composition & method & activation energy of diffusion [eV] \\
\hline
Bi2O3 (monoclinic, for Bi, 873 to 983 K) & experiment & 0.9 \\
Ag (fcc, for Ag) & experiment & 1.9 \\
Ta (bcc, activation enthalpy of Snoek relaxation, interstitial solute jumps, for N) & experiment & 1.7 \\
Si (interstitial oxygen, for O) & experiment & 2.6 \\
W (Im-3m, bcc, volume diffusion, for Th) & experiment & 5.2 \\
Si (amorphous, film, hydrogenated a-Si:H, approximate value, for H) & experiment & 1.5 \\
Na3PO4 (polycrystal, high-temperature rotor phase, for Na) & experiment & 0.64 \\
K (at the melting temperature, for K) & experiment & 0.42 \\
Nb (for V, 1898 to 2348 K) & experiment & 3.9 \\
Ge (approximate, trap-assisted double-stream diffusion, for Co) & experiment & 1 \\
Si (interstitial oxygen, best fit to data, for O) & experiment & 2.5 \\
SiO2 (below 1150 C, for P) & experiment & 1.4 \\
GaAs (for Ag) & experiment & 0.33 \\
Nb (for Nb) & experiment & 4.2 \\
GaSb (for Sb) & experiment & 3.4 \\
Fe (dilute, for Mn, 1184 to 1665 K) & experiment & 2.8 \\
Ge (for Ge, 808 to 1177 K) & experiment & 3.1 \\
Ag (for Au) & experiment & 2 \\
W (Im-3m, bcc, monovacancy term of two-exponential fit, for W, 1700 to 3400 K) & experiment & 5.5 \\
MgO (Fm-3m, rocksalt, for Cr) & experiment & 3 \\
NaCl (diffusion from a large source, for Mn, 623 to 973 K) & experiment & 0.95 \\
ZrH1.90 (tetragonal, for H, 368 to 554 K) & experiment & 0.45 \\
Re (volume self-diffusion, no electric field, from tip shape change, for Re) & experiment & 5.3 \\
Fe (α, bcc, for C, 473 to 1073 K) & experiment & 0.91 \\